Values from experiment

- Ti (listed as c_v, 293 K): heat capacity (lab-measured) 25 J/(mol K)